{"formula": "Cr", "source": "experimental", "work function [eV]": 4.45}
{"formula": "Bi (polycrystal)", "source": "experimental", "work function [eV]": 4.34}
{"formula": "GaAs ((100) face, MBE-grown surface)", "source": "experimental", "work function [eV]": 4.8}
{"formula": "C (monolayer, graphene, neutral graphene, approximate)", "source": "experimental", "work function [eV]": 4.5}
{"formula": "ZnO (P63mc, wurtzite)", "source": "experimental", "work function [eV]": 5.3}
{"formula": "Ni ((100) face, clean metal)", "source": "experimental", "work function [eV]": 5.3}
{"formula": "Pd ((111) face)", "source": "experimental", "work function [eV]": 5.95}
{"formula": "BaB6", "source": "experimental", "work function [eV]": 3.45}
{"formula": "Pd", "source": "experimental", "work function [eV]": 4.79}
{"formula": "YB6", "source": "experimental", "work function [eV]": 2.2}
{"formula": "Cr", "source": "experimental", "work function [eV]": 4.579}
{"formula": "Yb (Fm-3m, fcc)", "source": "experimental", "work function [eV]": 2.59}
{"formula": "W", "source": "experimental", "work function [eV]": 4.59}
{"formula": "GaAs (film, (001) face, 4x6 reconstruction, Fermi level pinned)", "source": "experimental", "work function [eV]": 4.95}
{"formula": "Au ((111) face)", "source": "experimental", "work function [eV]": 5.26}
{"formula": "Mn (average over several experimental determinations)", "source": "experimental", "work function [eV]": 3.83}
{"formula": "Ta ((100) face)", "source": "experimental", "work function [eV]": 4.1}
{"formula": "Al", "source": "experimental", "work function [eV]": 4.15}
{"formula": "Al (fcc)", "source": "experimental", "work function [eV]": 4.19}
{"formula": "Cu (average value)", "source": "experimental", "work function [eV]": 4.45}
{"formula": "TaSi2 (approximate mid-value of reported values)", "source": "experimental", "work function [eV]": 4.2}
{"formula": "Rh (Richardson constant also fitted)", "source": "experimental", "work function [eV]": 4.8}
{"formula": "W ((110) face)", "source": "experimental", "work function [eV]": 5.4}
{"formula": "PrB6 (thermionic)", "source": "experimental", "work function [eV]": 3.35}